Reported measurements

formula	melting point (measured) [K]
NaF	1270
BiCl3	503
SF6 (I)	222
RuAl (Pm-3m, B2)	2330
MoCl4	600
Ga0.8In1.2Se3 (hexagonal)	1100
PF2Br	139
PBr3	233
Rb2Te2O5	783
TaC	4120
TlBr (cubic)	733
Ag2Se	1150
ZnSiP2 (I-42d, chalcopyrite)	1640
TaBe2	2120
SnSe (β)	1150
NiTi (B2)	1580
TiBe12	1870
Bi2Te3 (R-3m, approximate)	858
Zn(BrO3)2(H2O)6	373
Ta (Im-3m, bcc)	3270
ThCl4	1040
Li2MoO4	974
La2O3	2570
CaSiO3 (congruent)	1820
SnCl2 (rhombic)	520
Ir	2710
W5Si3	2600
H2Se (I)	207
MnTiO3 (hexagonal)	1640
MgRbP3O9 (incongruent)	1140
Tc	2440
Cu2O (cubic)	1520